Experimental results

formula, source, bond length [Å]
"Ti (hcp, average of the two near-neighbour distances, for Ti-Ti, 298 K)", lab-measured, 2.93
"Tl0.5Pb0.5Sr2CaCu2O7 (equatorial Cu-O, for Cu-O)", lab-measured, 1.903
"FeS2 (Pa-3, pyrite, for S-S)", lab-measured, 2.18
BaTi0.96Zr0.04O3 (for Ba-O), lab-measured, 2.841
"FeS (low-temperature distorted NiAs type, within triangular Fe cluster in basal plane, below clustering transition, for Fe-Fe, in the basal plane)", lab-measured, 3
"Au (Fm-3m, fcc, listed as at melting point, for Au-Au)", lab-measured, 2.88
"Bi2Te3 (R-3m, tetradymite, shorter of two Bi-Te distances, for Bi-Te)", lab-measured, 3.07
"Cs3AlAs2 (P21/c, ring As, for Al-As)", lab-measured, 2.438
"LaO (Fm-3m, NaCl type (B1), for La-O)", lab-measured, 2.57
"USi2 (β, for U-Si)", lab-measured, 3.01
"NdN (Fm-3m, NaCl type (B1), for Nd-N)", lab-measured, 2.562
"NaIn(WO4)2 (P2/c, shortest of three Na-O distances, for Na-O)", lab-measured, 2.26
"NbS2Cl2 (C2/m, NbS2Cl2 type, monoclinic, within S2 polyanion, for S-S)", lab-measured, 2.03
"CsH3(SeO4)2 (mean, O coordinated by one metal atom, not H-bonded, for Se-O)", lab-measured, 1.588
CsCl (for Cs-Cl), lab-measured, 3.571
"LaBO3 (P21/m, high-temperature monoclinic, shortest, B-O(1), for B-O)", lab-measured, 1.32